Laboratory data

formula, source, static permittivity
"Al2O3 (sapphire, at microwave frequencies)", measured, 9.4
"As2S3 (amorphous, glass, at 10^3-10^6 Hz)", measured, 8.1
"EuW0.5Ti1.5O6 (ceramic, at microwave frequency)", measured, 38.6
"S (orthorhombic, static, along c)", measured, 4.66
"BaTiO3 (tetragonal 4mm, along c)", measured, 168
"Ca5Ta2Ti0.7Zr0.3O12 (ceramic, at microwave frequency)", measured, 36
"La2CuO4 (low temperature, along c)", measured, 23
"ZnO (P63mc, wurtzite)", measured, 10.9
"CaCu3Ti3.8Cr0.2O12 (perovskite type, measurement frequency not stated; may include extrinsic barrier-layer contribution)", measured, 88
"KNbO3 (orthorhombic perovskite (mm2), along b)", measured, 1200
"Pb0.94Sr0.06(Ti0.47Zr0.53)O3 (ceramic, poled, clamped (constant strain), in the basal plane)", measured, 730
"KH2AsO4 (small-signal, along c, 298 K)", measured, 22
Si (typical substrate material), measured, 12
"Ba4Sm1.4933Nd7.84Ti18O54 (ceramic, microwave frequency)", measured, 81.7
"SrBi4Ti4O15 (amorphous, film, at 1 kHz, spin-coated, annealed at 400 C)", measured, 116.3
"Bi4Ti3O12 (ceramic, at 1 MHz, 298 K)", measured, 155
S (293 K), measured, 3.9
"Na0.5K0.5NbO3 (ceramic, orthorhombic perovskite, hot pressed, poled, free (constant stress), along poling axis)", measured, 420
"NaCl (Fm-3m, halite, microwave or radio frequency)", measured, 5.9
"Al23O27N5 (ceramic, AlON, at 55-60 GHz)", measured, 9.181
"BaTiO3 (bulk value at 1 kHz, 298 K)", measured, 1000
LiTaO3 (in the basal plane), measured, 42.6
"ZnO (hexagonal, in the basal plane)", measured, 8.1
"CoNb2O6 (component eps33, at 5-500 kHz, along c, 298 K)", measured, 33